compound & method & quadrupole splitting [mm/s] \\
\hline
Fe2SiO4 (fayalite, Fe2+ M2 site, slag in geopolymer, for Fe) & experiment & 2.9 \\